compound & method & cohesive energy [kJ/mol] \\
\hline
Au (approximate, from sublimation enthalpy) & experiment & 368 \\